Reported measurements

SiO2 (amorphous, at 13.4 nm) was studied experimentally, and its extinction coefficient equals 0.0087.

Ag (at 10600 nm) was studied experimentally, and its extinction coefficient equals 75.

As measured, SiO (amorphous, film, at 619.9 nm) is found to have an extinction coefficient of 0.012.

Pt (at 230 nm) was studied experimentally, and its extinction coefficient equals 1.8.

Si3N4 (amorphous, at 124 nm) was studied experimentally, and its extinction coefficient equals 1.5.

NiSi2 (film, at 1549.8 nm, polycrystalline film) was studied experimentally, and its extinction coefficient equals 5.1.

As measured, Si (at 600 nm) is found to have an extinction coefficient of 0.025.

Ag (film, at 370 nm) was studied experimentally, and its extinction coefficient equals 1.7.

As measured, Cu (at 1000 nm) is found to have an extinction coefficient of 6.9.

Si (at 400 nm) was studied experimentally, and its extinction coefficient equals 0.3.

CdTe (film, at 400 nm) was studied experimentally, and its extinction coefficient equals 1.

Fe (at 633 nm) was studied experimentally, and its extinction coefficient equals 3.3.